Energy gap
- uranium diboride (UB₂): 0 eV
- BN (hexagonal): 5.96 eV